Experimental results

formula & method & grain-boundary energy [J/m²] \\
\hline
Cu (directly observed, 1123 K) & experiment & 0.59 \\
H2O (ice I (hexagonal), 273 K) & experiment & 0.065 \\
Cu (coherent twin boundary, 1223 K) & experiment & 0.021 \\
Cu (polycrystal, large-angle boundary, free energy) & experiment & 0.6 \\
Sn (high-angle) & experiment & 0.164 \\
Al (723 K) & experiment & 0.324 \\
Al (random high-angle boundary, 723 K) & experiment & 0.324 \\
Au (twin boundary) & experiment & 0.015 \\
Cu (fcc) & experiment & 0.6 \\
Sn (polycrystal, average high-angle boundary, free energy, 496 K) & experiment & 0.164 \\
Pt (twin boundary) & experiment & 0.196 \\
Fe (polycrystal, δ, average high-angle boundaries, 1723 K) & experiment & 0.468 \\
Au (average over unspecified grain boundaries, 1273 K) & experiment & 0.38 \\
Pb (low-angle boundary, misorientation 8.00 deg) & experiment & 0.122 \\
NaCl (polycrystal, high-angle, 873 K) & experiment & 0.27 \\
Au (polycrystal, nonspecial (random) boundaries, 1308 K) & experiment & 0.406 \\